Values from experiment

By experiment, one obtains for CaAl2Si3O10(H2O)3 (at 589 nm, scolectite) a refractive index of 1.5.
By experiment, one obtains for P (at 589 nm, triclinic, least principal value) a refractive index of 3.1.
Measurements on Na3AlF6 (film, cryolite, visible region, approximate) yield a refractive index of 1.4.
Measurements on CaAl4O7 (at 589 nm, α, monoclinic, least principal value) yield a refractive index of 1.6.
Measurements on Na4B10O17(H2O)7 (at 589 nm, ezcurrite, greatest principal value) yield a refractive index of 1.5.
By experiment, one obtains for Cs2Cd(SO4)2(H2O)6 (at 434 nm, monoclinic, middle principal value) a refractive index of 1.5.
By experiment, one obtains for YVO4 (I41/amd, at 1300 nm, zircon type, in the basal plane) a refractive index of 1.9.
Measurements on CdSe (bulk) yield a refractive index of 2.6.
By experiment, one obtains for LiIO3 (at 400 nm, in the basal plane) a refractive index of 1.9.
Measurements on CsBr (at 1529.5 nm) yield a refractive index of 1.7.
By experiment, one obtains for ZnCl2 (at 589.3 nm, birefringent uniaxial form, along c) a refractive index of 1.7.
Measurements on FeO (Fm-3m, at 589 nm, rock-salt (NaCl structure)) yield a refractive index of 2.3.